| composition | Schottky barrier for electrons [eV], measured |
|---|---|
| SiC (P63mc, (0001) face, 4H, as deposited, with W) | 1.17 |
| GaP ((001) face, n-type, not corrected for image-force lowering, with Pt) | 1.41 |
| In0.1Ga0.9N (film, 6e+17 carriers per cm³, n-type, as-deposited contact, with Ir) | 0.79 |
| SiC (P63mc, (0001) face, 4H, n-type, annealed 500 C 30 min, ideality 1.10, with TiW) | 1.18 |